Another example is K3Sb (α), with a band gap of about 1.1 eV.

It takes about 0.2 eV to lift an electron across the band gap of Sb2Os.